Experimental results

Researchers measured BaBi2B2O7 (polycrystal, crystallised glass, 640 C 24 h, 293 to 573 K) and found that its linear thermal expansion coefficient is 9.6 10⁻⁶/K.

Researchers measured SiO2 (P42/mnm, stishovite, mean, up to 400 C, along a) and found that its linear thermal expansion coefficient is 7.5 10⁻⁶/K.

Researchers measured Pb (273 to 373 K) and found that its linear thermal expansion coefficient is 29 10⁻⁶/K.

Researchers measured SiC (P63mc, 6H, in the basal plane) and found that its linear thermal expansion coefficient is 4.5 10⁻⁶/K.

When Ni (287 K) is measured, the linear thermal expansion coefficient is 12 10⁻⁶/K.

Researchers measured SiO2 (amorphous, 73 K) and found that its linear thermal expansion coefficient is -0.6 10⁻⁶/K.

When ZnO (along c, 300 K) is measured, the linear thermal expansion coefficient is 2.9 10⁻⁶/K.

Researchers measured Al2TiO5 (crystallographic average over axes, not macroscopic, 293 to 793 K) and found that its linear thermal expansion coefficient is 9.2 10⁻⁶/K.

Researchers measured BeAl2O4 (Pnma, chrysoberyl, Cr-doped (alexandrite), along Y) and found that its linear thermal expansion coefficient is 4.4 10⁻⁶/K.

When Zr (293 K) is measured, the linear thermal expansion coefficient is 5.6 10⁻⁶/K.

When Al (200 to 294 K) is measured, the linear thermal expansion coefficient is 22 10⁻⁶/K.

Researchers measured CaO (293 to 1873 K) and found that its linear thermal expansion coefficient is 16 10⁻⁶/K.

When ZrN is measured, the linear thermal expansion coefficient is 7.2 10⁻⁶/K.

When UO2 (ceramic, 293 to 773 K) is measured, the linear thermal expansion coefficient is 9.3 10⁻⁶/K.

When ZrC (mean, 298 to 1273 K) is measured, the linear thermal expansion coefficient is 6.9 10⁻⁶/K.

Researchers measured Cu0.632Ni0.368 (well-annealed, provisional evaluated values, 800 K) and found that its linear thermal expansion coefficient is 19 10⁻⁶/K.

Researchers measured La2Ce2O7 (Fm-3m, fluorite, 1473 K) and found that its linear thermal expansion coefficient is 12 10⁻⁶/K.

When Nd2O3 (1073 K) is measured, the linear thermal expansion coefficient is 11 10⁻⁶/K.

When SiO2 (tridymite, strongly stacking-disordered tridymite M, untreated, mean over axes, 293 to 373 K) is measured, the linear thermal expansion coefficient is 14 10⁻⁶/K.

Researchers measured LaNi0.8Fe0.2O3 (oxygen-nonstoichiometric (3-δ), may include chemical expansion, 298 to 1073 K) and found that its linear thermal expansion coefficient is 12 10⁻⁶/K.

When KAl2(AlSi3O10)(OH)2 (muscovite, along c, 293 to 1073 K) is measured, the linear thermal expansion coefficient is 14 10⁻⁶/K.

When AgAuBr2(CN)2 (along the cyano-bridged chains, along chain direction) is measured, the linear thermal expansion coefficient is -14 10⁻⁶/K.

Researchers measured Gd0.99Nd0.01VO4 (I41/amd, zircon, Nd-doped, nominally 1 at%, along c) and found that its linear thermal expansion coefficient is 6.3 10⁻⁶/K.

Researchers measured LaB6 (stoichiometric, 298 K) and found that its linear thermal expansion coefficient is 7.2 10⁻⁶/K.

Researchers measured Si3N4 (ceramic, gas pressure sintered with alumina and yttria additives, virtually pore-free, 298 to 1073 K) and found that its linear thermal expansion coefficient is 2.8 10⁻⁶/K.

When HfO2 is measured, the linear thermal expansion coefficient is 6.3 10⁻⁶/K.

Researchers measured U (α, along [010], 298 to 923 K) and found that its linear thermal expansion coefficient is -9.3 10⁻⁶/K.

When W (nominal value of certified reference material, 293 K) is measured, the linear thermal expansion coefficient is 4 10⁻⁶/K.

When KH2AsO4 (KDP type, mean over the temperature range investigated, along c) is measured, the linear thermal expansion coefficient is 50 10⁻⁶/K.

When SiO2 (quartz, along c, 273 to 373 K) is measured, the linear thermal expansion coefficient is 7.9 10⁻⁶/K.

Researchers measured Na3.5Zr2Si2.5P0.5O12 (NaSICON, along a, 298 to 1263 K) and found that its linear thermal expansion coefficient is 2.5 10⁻⁶/K.

When YBa2Cu3O6.9 (ceramic, orthorhombic, 323 to 723 K) is measured, the linear thermal expansion coefficient is 12 10⁻⁶/K.